Values from experiment

Q: What vacancy migration energy has been measured for Ge (approximate, monovacancy in irradiated Ge)?
A: 0.2 eV.